Experimental results

compound	heat capacity (measured) [cal/(mol K)]
VC0.72 (293 K)	7.25
K4Fe(CN)6 (mean over the temperature range, 273 to 319 K)	80.1
BaO2 (298.15 K)	16.1
CaWO4 (292 to 322 K)	27.8
SiC (298.15 K)	6.37
AlCl3(H2O)6 (constant value given for the range, 288 to 327 K)	76
MoS2 (298 K)	15.2
S (beta, 298.15 K)	5.551
I2 (298 K)	13.07
Dy (hcp, 298 K)	6.73
MoCl4 (298 K)	31
SiC (298 K)	6.37
CaSO4 (β, soluble, 298 K)	23.67
BeBr2 (298 K)	16.5
CaSO4(H2O)0.5 (α, 298 K)	28.6
ZnWO4 (298 K)	30
CaSe (298.15 K)	11.5
Nb2O5 (298 K)	31.58
Pb (mean between 0 and 100 C, 273 to 373 K)	6.43
P3N5 (298 K)	36
TiH1.718 (298.15 K)	7.3
Cr2(SO4)3 (mean over range, 273 to 373 K)	67.4
Al (face-centered cubic)	5.82
TiC (298 K)	8